Measurements on SiO2 (amorphous, vitreous silica, typical bulk dielectric strength, varies with thickness) yield a breakdown field of 0.1 MV/cm.